Values from experiment

By experiment, one obtains for Mg3Al2Si3O12 (at 589 nm, pyrope, garnet) a refractive index of 1.71.
Measurements on Al6O7(SiO3)2 (at 589 nm, least principal value) yield a refractive index of 1.642.
By experiment, one obtains for KBr (at 10600 nm) a refractive index of 1.525.
Measurements on Al2O3 (at 79 nm) yield a refractive index of 0.96.
Measurements on Na2S2O3(H2O)5 (at 671 nm, middle principal value) yield a refractive index of 1.5038.
By experiment, one obtains for BN (F-43m, zincblende, nominally at 540-590 nm) a refractive index of 2.117.
Measurements on BaCuSi4O10 (at 589 nm, effenbergerite, in the basal plane) yield a refractive index of 1.633.
Measurements on NaH2PO4 (at 589 nm, greatest principal value) yield a refractive index of 1.517.
By experiment, one obtains for Y2(MoO4)3 (at 533 nm, tetragonal, along c) a refractive index of 2.043.
By experiment, one obtains for CaSiO3 (wollastonite, approximate average index) a refractive index of 1.63.
Measurements on Ca2(HPO4)(SO4)(H2O)4 (Cc, at 589 nm, ardealite, middle principal value) yield a refractive index of 1.539.
By experiment, one obtains for LaCl3 (hexagonal) a refractive index of 1.9.
Measurements on SiO2 (quartz, visible, in the basal plane) yield a refractive index of 1.55.
By experiment, one obtains for (NH4)2Mn(BeF4)2(H2O)6 (at 589 nm, greatest principal value) a refractive index of 1.392.
Measurements on Mg2UO2(CO3)3(H2O)18 (at 589 nm, greatest principal value) yield a refractive index of 1.5.
Measurements on SiO2 (amorphous, at 1000 nm, fused quartz) yield a refractive index of 1.45.
By experiment, one obtains for (NH4)2MnF5 (at 486 nm, middle principal value) a refractive index of 1.471.
Measurements on NaAlSiO4 (at 589 nm, carnegieite, greatest principal value) yield a refractive index of 1.514.
Measurements on LiF (at 5500 nm, 298 K) yield a refractive index of 1.3129.
By experiment, one obtains for Ca4Si6O15(OH)2(H2O)3 (at 589 nm, gyrolite, natural mineral, about 2% Al2O3, along c) a refractive index of 1.535.
Measurements on Sb2S3 (stibnite, absorbing crystal, along c) yield a refractive index of 5.12.
By experiment, one obtains for Ce2(MoO4)3 (at 589 nm, in the basal plane) a refractive index of 2.0403.
By experiment, one obtains for CsI (Na-doped, 298 K) a refractive index of 1.84.
By experiment, one obtains for MnSO4(H2O)5 (at 589 nm, middle principal value, 298 K) a refractive index of 1.508.